Values from experiment

Task: give the experimental result for BaF2.
Answer: Frenkel pair formation energy 44 kcal/mol